Reported measurements

TiO1.14 (liquid metal, no Ti added, with Cu, 1423 K) by measurement -> work of adhesion 1.458 J/m²
Al2O3 (R-3c, α, solid metal, hydrogen atmosphere, high temperature, with Ag) by measurement -> work of adhesion 0.435 J/m²
Cu (liquid metal, 200 K above melting, no ultrasound, with Sn) by measurement -> work of adhesion 0.959 J/m²
C (diamond, liquid metal, with Au) by measurement -> work of adhesion 0.12 J/m²
Ti2O3 (liquid metal, from contact angle, with Cu, 1423 K) by measurement -> work of adhesion 0.74 J/m²
C (graphite, liquid metal, not carbon-saturated, with Ni, 1773 K) by measurement -> work of adhesion 2.985 J/m²
Al2O3 (solid metal, with Ni) by measurement -> work of adhesion 0.645 J/m²
C (graphite, liquid metal, MPG-6 graphite, roughness Ra 0.100 um, with Au, 1373 K) by measurement -> work of adhesion 0.121 J/m²
Be (liquid metal, in vacuum, with Al, 1033 K) by measurement -> work of adhesion 0.239 J/m²
ZrO2 (ceramic, liquid Si, hydrogen atmosphere, with Si, 1723 K) by measurement -> work of adhesion 0.73 J/m²
H2O (ice, liquid metal, HF-doped ice, with Hg, 263 K) by measurement -> work of adhesion 0.36 J/m²
HfB2 (liquid metal, with Ni) by measurement -> work of adhesion 1.43 J/m²
Al2O3 (R-3c, (0001) face, α, liquid metal, in Ar + H2, with Pb) by measurement -> work of adhesion 0.19 J/m²
B4C (liquid metal, with Fe, 1773 K) by measurement -> work of adhesion 3.31 J/m²
C (diamond, liquid metal, approximate value, with Cu) by measurement -> work of adhesion 0.2 J/m²
Be (liquid metal, in argon, with Al, 1033 K) by measurement -> work of adhesion 0.464 J/m²
C (graphene, graphene on sputtered Cu film, with Cu) by measurement -> work of adhesion 0.72 J/m²
C (diamond, liquid metal, with Sb, 1173 K) by measurement -> work of adhesion 0.18 J/m²
MgO (film, (100) face, solid 7 ML Cu film, roughness factor taken as 1.14, with Cu, 298 K) by measurement -> work of adhesion 1.92 J/m²
MgO ((100) face, solid metal particles, ultrahigh vacuum, with Pd) by measurement -> work of adhesion 1.11 J/m²
C (graphite, liquid metal, with Cu, 1273 K) by measurement -> work of adhesion 0.315 J/m²
Al2O3 (with Ni) by measurement -> work of adhesion 0.65 J/m²
C (diamond, liquid metal, with In, 1273 K) by measurement -> work of adhesion 0.1 J/m²
C (graphite, liquid metal, with Cu, 1373 K) by measurement -> work of adhesion 0.315 J/m²
C (Fd-3m, diamond, liquid metal, with Pb, 1273 K) by measurement -> work of adhesion 0.265 J/m²
CoO (liquid metal, with Ni) by measurement -> work of adhesion 3.64 J/m²
C (graphite, liquid metal, with Ge, 1373 K) by measurement -> work of adhesion 0.1 J/m²
C (graphite, liquid metal, with Fe, 1823 K) by measurement -> work of adhesion 3.34 J/m²
Al2O3 (solid metal, with Ni, 1273 K) by measurement -> work of adhesion 0.645 J/m²
C (diamond, liquid alloy, with Sn0.995Ti0.005, 1423 K) by measurement -> work of adhesion 0.855 J/m²
Al2O3 (sapphire, liquid metal, in vacuum, with Ni0.9901Ti0.0099, 1773 K) by measurement -> work of adhesion 1.64 J/m²
Be2C (ceramic, liquid Si, hydrogen atmosphere, with Si, 1723 K) by measurement -> work of adhesion 1.2 J/m²